Values from experiment

formula & method & Young's modulus [GPa] \\
\hline
Si3N4 (amorphous, film, low-pressure CVD film) & experiment & 270 \\
SrZrO3 (ceramic, perovskite, pressureless sintered) & experiment & 169.5 \\
AlN (ceramic, typical substrate value) & experiment & 269 \\
MoS2 (bulk, approximate) & experiment & 200 \\
SiC (ceramic, 99.99% purity) & experiment & 475 \\
MgO (along [100]) & experiment & 245.96 \\
SiC (F-43m, film, 3C, epitaxial film on Si(100), 50 nm indentation depth) & experiment & 395 \\
SiO2 (amorphous, approximate) & experiment & 70 \\
NaCl & experiment & 44 \\
In (polycrystal, 298 K) & experiment & 10.49 \\
Al (polycrystal, dead annealed) & experiment & 70.3 \\
Cu0.706Zn0.294 (70-30 brass by weight) & experiment & 110 \\